| composition | effective paramagnetic moment [μB], experimental |
|---|---|
| Eu8Ga16Ge30 (Pm-3n, type-I clathrate, for Eu) | 7.9 |
| TbSb (Fm-3m, NaCl type, for Tb) | 9.7 |
| YbCo2Si2 (for Yb) | 4.5 |
| Li3UO4 (for U, 70 to 300 K) | 0.44 |
| CeRhGe3 (I4mm, BaNiSn3 type, for Ce) | 2.5 |
| K2ReBr6 (Fm-3m, K2PtCl6 type, from Curie-Weiss law, for Re) | 3.7 |
| Y3Fe62B14 (amorphous, for Fe) | 3.8 |
| Dy2(SO4)3(H2O)8 (mean moment at 300 K, for Dy, 300 K) | 10 |
| Pb0.92Mn0.08Se (Fm-3m, NaCl type, for Mn) | 4.9 |
| ErAu2In (Fm-3m, L2_1 (Heusler), for Er) | 9.6 |
| (NH4)3FeF6 (for Fe) | 5.9 |
| KMn0.66Ni0.34F3 (average over Mn and Ni) | 5.2 |
| Rh2MnTl (B2, per formula unit, one Mn, for Mn) | 4.8 |
| Tb4O7 (for Tb, 296 K) | 8.7 |
| NdB6 (for Nd) | 3.5 |
| Yb0.9Co4Sb10.2Sn1.8 (Im-3, filled skutterudite, low-temperature fit, for Yb) | 1.6 |
| TmIn3 (Pm-3m, AuCu3 type, for Tm) | 7.6 |
| La4Ba2Cu2O10 (422-phase, tetragonal, for Cu) | 1.7 |
| Co0.4Zn0.6Al2O4 (Fd-3m, spinel, for Co) | 3.8 |
| U(In0.5As0.5)Ni4 (F-43m, UNi5 type, for U) | 2.6 |
| ReCl5 (Curie-Weiss fit above 150 K, sample possibly contained some hexachloride, for Re) | 2.2 |
| KCoF3 (perovskite, for Co) | 5.3 |
| TbRhSi (Pnma, TiNiSi type, for Tb) | 9.9 |
| KO2 (per O2- superoxide ion, for O) | 2 |